Reported measurements

As2S3 (at 671 nm, orpiment, Li light, least principal value) was studied experimentally, and its refractive index equals 2.4.
K2HfF6 (monoclinic, greatest principal value) was studied experimentally, and its refractive index equals 1.5.
As measured, LiAlSi2O6 (at 589 nm, spodumene, greatest principal value) is found to have a refractive index of 1.7.
K2LiAlF6 (at 589 nm, along c) was studied experimentally, and its refractive index equals 1.4.
PbFe4As10O22 (P-1, at 589 nm, ludlockite, middle principal value) was studied experimentally, and its refractive index equals 2.1.
ThSiO4 (at 589 nm, thorite) was studied experimentally, and its refractive index equals 1.8.
Na2Al2Si3O10(H2O)2 (Fdd2, at 589 nm, natrolite, least principal value) was studied experimentally, and its refractive index equals 1.5.
As measured, KMg3(OH)2Si3AlO10 (at 589 nm, phlogopite, least principal value) is found to have a refractive index of 1.5.
BaSO4 (Pnma, at 589 nm, baryte, middle principal value, 843 K) was studied experimentally, and its refractive index equals 1.6.
As measured, PbSO4 (at 589 nm, anglesite, middle principal value, 293 K) is found to have a refractive index of 1.9.
Fe3(PO4)2(H2O)8 (at 589 nm, vivianite, single value listed for anisotropic crystal) was studied experimentally, and its refractive index equals 1.6.
As measured, LiYF4 (at 1064 nm, in the basal plane) is found to have a refractive index of 1.4.
As measured, SiC (F-43m, 3C, far infrared, below TO phonon (static), 298 K) is found to have a refractive index of 3.1.
As measured, C (polycrystal, at 10600 nm, diamond, CVD, 298 K) is found to have a refractive index of 2.4.
As measured, AlAs (F-43m, zincblende, 300 K) is found to have a refractive index of 3.2.
MgAl2O4 (Fd-3m, spinel, average value) was studied experimentally, and its refractive index equals 1.7.
InP (at 619.9 nm, 245 K) was studied experimentally, and its refractive index equals 3.5.
Te (at 5300 nm, trigonal, in the basal plane) was studied experimentally, and its refractive index equals 4.8.
Ta2O5 (film, at 632.8 nm) was studied experimentally, and its refractive index equals 2.2.
Sb (at 589 nm, bulk metal) was studied experimentally, and its refractive index equals 2.4.
TiO2 (I41/amd, at 589 nm, anatase, single value) was studied experimentally, and its refractive index equals 2.6.
ZnSe (infrared, typical value in transparent range) was studied experimentally, and its refractive index equals 2.4.
PbMoO4 (at 633 nm, in the basal plane) was studied experimentally, and its refractive index equals 2.4.
FeSO4(H2O)5 was studied experimentally, and its refractive index equals 1.5.
As measured, KSi2AlO6 (at 589 nm, in the basal plane) is found to have a refractive index of 1.5.
As measured, SiO2 (amorphous, at 1319 nm, fused silica) is found to have a refractive index of 1.4.
As measured, Mn (at 641 nm, vacuum-distilled Mn) is found to have a refractive index of 2.6.
As measured, Cr (at 1000 nm, 298 K) is found to have a refractive index of 3.4.
Na2SO4 (at 589 nm, middle principal value) was studied experimentally, and its refractive index equals 1.5.
Al (at 633 nm) was studied experimentally, and its refractive index equals 1.4.
As measured, LiTaO3 (at 589.3 nm, along c, 293 K) is found to have a refractive index of 2.2.
As measured, Li2BeSiO4 (Pc, at 589 nm, liberite, greatest principal value) is found to have a refractive index of 1.6.